Mg2Si2O6 (Pbca, at 589 nm, enstatite, middle principal value) by measurement -> refractive index 1.659
SiC (at 589.5 nm, 15R, in the basal plane, 300 K) by measurement -> refractive index 2.6467
BaZrSi3O9 (P-6c2, at 589 nm, bazirite, natural mineral, along c) by measurement -> refractive index 1.688
NH4H2PO4 (at 546 nm, tetragonal (-42m), in the basal plane) by measurement -> refractive index 1.527